Laboratory data

| formula | unit cell, experimental |
|---|---|
| GeSe0.7Te0.3 (hexagonal, 682 K) | a = 3.85 Å, c = 15.75 Å |